Measured properties

Experiments find that LaFe12B6 (mean over Fe sites, for Fe, 4.2 K) has a hyperfine field of 5.6 T.